Reported measurements

Fe (α, to high-pressure phase, labelled γ in source, 310 K) | measured | transition pressure 131 kbar
Fe (α, to ε phase, 298 K) | measured | transition pressure 126 kbar